Laboratory data

formula & method & refractive index \\
\hline
LiNb0.08Ta0.92O3 (at 850 nm, in the basal plane, 293 K) & experiment & 2.1598 \\